Researchers measured BaI2(H2O)2 and found that its formation enthalpy is -1221 kJ/mol. When Cs2GeCl6 (298 K) is measured, the formation enthalpy is -1451 kJ/mol. When Mg2Pb is measured, the formation enthalpy is -52.72 kJ/mol. Researchers measured SrCO3 (strontianite, 298 K) and found that its formation enthalpy is -1220.1 kJ/mol.